Bandgap
- Al2Lu: 0 eV
- MnAl3: 0 eV